Measured properties

[experimental] TlSbS2 (weissbergite, triclinic): unit cell = a = 11.8 Å, b = 6.4 Å, c = 6.1 Å
[experimental] Ca3Ti2O6 (cubic): unit cell = a = 7.724 Å
[experimental] Na0.55TiS2 (powder): unit cell = a = 3.433 Å, c = 20.94 Å
[experimental] Ca5Cl(PO4)3 (H5_7 type): unit cell = a = 9.57 Å, c = 6.81 Å
[experimental] RhSi (α, MnP type): unit cell = a = 5.531 Å, b = 3.063 Å, c = 6.362 Å
[experimental] RbCl (cubic): unit cell = a = 6.553 Å
[experimental] Eu10(PO4)6F2 (P63/m, apatite): unit cell = a = 9.726 Å, c = 7.265 Å
[experimental] H1.25Al11O17.125 (P63/mmc, β-alumina, prepared from Ag form): unit cell = c = 22.6 Å
[experimental] Yb3O(OH)5Cl2 (Y3O(OH)5Cl2 type): unit cell = b = 3.72 Å
[experimental] AgFeS2 (I-42d, E1_1 type): unit cell = a = 5.67 Å, c = 10.32 Å
[experimental] ZrS3: unit cell = b = 3.624 Å, c = 8.98 Å
[experimental] Pu (β (monoclinic, I2/m), high-temperature phase, above 125 C): unit cell = a = 9.284 Å, b = 10.463 Å, c = 7.859 Å